Values from experiment

## CoSi (773 K)
Experimental results
microindentation hardness: 300 kgf/mm²

## NbN (cubic)
Experimental results
microindentation hardness: 1396 kgf/mm²

## Cd (film, hexagonal, electrodeposited from cyanide solution)
Experimental results
microindentation hardness: 30 kgf/mm²

## CaWO4 (scheelite, natural mineral, mean value)
Experimental results
microindentation hardness: 348 kgf/mm²

## TiC (Fm-3m, B1 (rock salt))
Experimental results
microindentation hardness: 3000 kgf/mm²

## MoSi2 (load 50 g)
Experimental results
microindentation hardness: 1200 kgf/mm²

## WC (polycrystal, load 80-100 g, 10 s; hot-pressed and annealed)
Experimental results
microindentation hardness: 1840 kgf/mm²

## TiN
Experimental results
microindentation hardness: 1900 kgf/mm²